NdSe has no gap: it is a metal. BiSeI's gap is 1.32 eV.